{"formula": "CdSe (hexagonal, point group 6mm)", "source": "lab-measured", "piezoelectric coefficient d33 [pC/N]": 7.81}
{"formula": "Pb0.85Ca0.15TiO3 (ceramic, poled at 6 kV/mm)", "source": "lab-measured", "piezoelectric coefficient d33 [pC/N]": 75}